Ce2O3 by measurement -> formation enthalpy -1790 kJ/mol
MgSiO3 (ilmenite, 298.15 K) by measurement -> formation enthalpy -1486.6 kJ/mol
SrF2 (298 K) by measurement -> formation enthalpy -1217.1 kJ/mol
Ti3O5 (monoclinic) by measurement -> formation enthalpy -2458 kJ/mol